Measured properties

By experiment, one obtains for Re (P63/mmc, hcp) a superconducting temperature of 1.699 K.
Measurements on Tl2Ba2Ca2Cu3O10 (Tl-2223, maximum reported for the family, reached at n = 3) yield a superconducting temperature of 128 K.